formula, source, superconducting temperature [K]
"Mo6S4.8Te3.2 (Chevrel, PbMo6S8 type)", experimental, 2.5
Hg0.8W0.2Ba2CuO4.4, experimental, 37
"Rb2MgC60 (fcc, nominal composition, RbCl by-product present)", experimental, 19
Sr0.2MoS2, experimental, 5.6
"Nb0.2Mo0.8 (Im-3m, bcc)", experimental, 0.095
"Tl2Ba2Ca2Cu3O10 (Tl-2223, self-flux grown, approximate transition)", experimental, 113
"YBa2Cu3O6.6 (powder, orthorhombic, at least 90% orthorhombic by volume)", experimental, 47
"Nb0.9967N0.0033 (0.33 at.% interstitial N, quenched from 1200 C)", experimental, 9.1
"MgB2 (film, epitaxial film thicker than 300 nm, maximum value)", experimental, 42
B4Rh3.4Ru0.6 (B4LuRu4 type), experimental, 8.4
"Bi1.9Pb0.1Sr2Ca2Cu3O10 (ceramic, 2223, zero resistance, nominal composition, minor 2212 and 2201 phases)", experimental, 98
"Tl2Ba2Ca2Cu3O10 (optimal hole doping, oxygen content 10+x)", experimental, 125